As measured, SrCe2Se4 (I-43d, Th3P4 type) is found to have a unit cell of a = 9.06 Å.
Cu3Au (Pm-3m, L1_2, ordered) was studied experimentally, and its unit cell equals a = 3.747 Å.